Measured properties

By experiment, one obtains for GaN (film, hexagonal, A gap, nearly strain-free homoepitaxial, exciton energy plus binding energy, reflectance and photoluminescence, 298 K) a band gap of 3.4 eV.
Measurements on GaAs (F-43m, zincblende, direct) yield a band gap of 1.4 eV.
By experiment, one obtains for Si (4 K) a band gap of 1.1 eV.
By experiment, one obtains for InN (F-43m, zincblende, approximate value, 300 K) a band gap of 0.6 eV.
Measurements on ZnS (direct; zincblende and wurtzite not distinguished, 300 K) yield a band gap of 3.6 eV.
By experiment, one obtains for Cu2ZnSiS4 (α, approximate value) a band gap of 3.0 eV.
By experiment, one obtains for EuS (4f7 states to bottom of 5d conduction band) a band gap of 1.6 eV.
By experiment, one obtains for Cs2ZnGe3S8 (monoclinic) a band gap of 3.3 eV.
By experiment, one obtains for CuGaSe2 (film, chalcopyrite, spray-pyrolysed) a band gap of 1.5 eV.
By experiment, one obtains for CdS (P63mc, wurtzite) a band gap of 2.5 eV.
By experiment, one obtains for Si (Fd-3m, diamond, low doping, 77 K) a band gap of 1.2 eV.
Measurements on BN (P63/mmc, hexagonal (h-BN), approximate value) yield a band gap of 6.5 eV.
Measurements on La5Ti2AgS5O7 yield a band gap of 2.2 eV.
By experiment, one obtains for ZnTe a band gap of 2.4 eV.
By experiment, one obtains for Sc2O3 (Ia-3, cubic) a band gap of 6.0 eV.
Measurements on LiB3O5 (direct, 298 K) yield a band gap of 7.8 eV.
By experiment, one obtains for GaP (zincblende, indirect, T up to about 10 K, 10 K) a band gap of 2.4 eV.
By experiment, one obtains for CdSe (P63mc, wurtzite, direct) a band gap of 1.7 eV.
By experiment, one obtains for CoAs3 (polycrystal, approximate, thermal activation, hot-pressed, Hall coefficient vs temperature) a band gap of 0.2 eV.
By experiment, one obtains for Nb2O5 (film, approximate value, thermal oxide) a band gap of 3.3 eV.
Measurements on Li3Sb (hexagonal, n-type) yield a band gap of 1.0 eV.
Measurements on Ga0.12In0.88Sb (ESR and optical, 300 K) yield a band gap of 0.2 eV.
By experiment, one obtains for CdSe (P63mc, wurtzite) a band gap of 1.8 eV.
By experiment, one obtains for Ga0.44In0.56As (film, direct; epitaxial single crystal on (100) GaAs, n = 1e17-1e18 cm-3, electroreflectance, 300 K) a band gap of 0.7 eV.
By experiment, one obtains for TiO2 (I41/amd, anatase, crystalline) a band gap of 3.2 eV.
By experiment, one obtains for SnWO4 (β (cubic), direct, approximate) a band gap of 2.7 eV.
Measurements on AgSbSe2 yield a band gap of 0.7 eV.
By experiment, one obtains for Si (extrapolated to 0 K, 0 K) a band gap of 1.2 eV.
By experiment, one obtains for GaAs (direct, deduced from absorption curve shape, optical absorption, 21 K) a band gap of 1.5 eV.
By experiment, one obtains for CsBr (Pm-3m, CsCl type, mostly low-temperature values) a band gap of 7.3 eV.
By experiment, one obtains for C (film, graphene, epitaxial trilayer on SiC, substrate-induced gap) a band gap of 0.1 eV.
By experiment, one obtains for GaN (film, two-dimensional, 0.8 nm thick, quantum confined) a band gap of 4.9 eV.